Measured properties

Al2O3 (R-3c, polycrystal, corundum, adiabatic, 298 K) by measurement -> Poisson's ratio 0.236
B4C (ceramic, hot pressed, 97% purity, 99% dense, average of seven samples) by measurement -> Poisson's ratio 0.17
Zn (P63/mmc, hcp) by measurement -> Poisson's ratio 0.25
C (film, diamond, CVD diamond) by measurement -> Poisson's ratio 0.07
NaCl by measurement -> Poisson's ratio 0.21
Pt by measurement -> Poisson's ratio 0.39
Co56Ta9B35 (amorphous) by measurement -> Poisson's ratio 0.315
Pb (polycrystal, rolled, chemical lead, 298 K) by measurement -> Poisson's ratio 0.43